compound & method & vacancy formation energy [eV] \\
\hline
Ni (fcc) & experiment & 1.6 \\
Al (accepted value) & experiment & 0.69 \\
Cu (assuming formation entropy 1.5k) & experiment & 1.17 \\
Fe (Im-3m, bcc, paramagnetic) & experiment & 1.6 \\
GaAs (for Ga) & experiment & 3.2 \\
Sn (β) & experiment & 0.51 \\
Cu & experiment & 1.29 \\
Mg (hcp) & experiment & 0.81 \\
Fe (bcc) & experiment & 1.8 \\
Fe (Im-3m, α) & experiment & 2 \\
Cd (P63/mmc, hcp) & experiment & 0.42 \\
Ta (bcc) & experiment & 2.7 \\
Fe76.3Al23.7 (DO3, B2, A2, effective value) & experiment & 1.18 \\
W (bcc) & experiment & 3.9 \\
Al (approximate, monovacancy enthalpy) & experiment & 0.7 \\
Cs (bcc) & experiment & 0.35 \\